Laboratory data

Experiment gives Al2O3 (ceramic, 99% Al2O3 ceramic, 298 K) a thermal conductivity of 0.314 W/(cm K). Experiments find that Au (highly purified specimen, 600 K) has a thermal conductivity of 2.98 W/(cm K). Experiment gives Y3Fe5O12 (zero field, 0.63 mm2 cross-section, along [130], 4.2 K) a thermal conductivity of 0.035 W/(cm K). Experiments find that Mo (2600 K) has a thermal conductivity of 0.825 W/(cm K). Experiment gives Zn (along c, 330 K) a thermal conductivity of 1.009 W/(cm K). Experiment gives Y3Al5O12 (Nd-doped, 4.2e19 cm-3, 82 K) a thermal conductivity of 0.84 W/(cm K). Experiment gives Al2O3 (ruby, ruby, about 0.05 wt% Cr2O3, 300 K) a thermal conductivity of 0.42 W/(cm K). Experiments find that Cr (film, 50 nm thick film) has a thermal conductivity of 0.29 W/(cm K).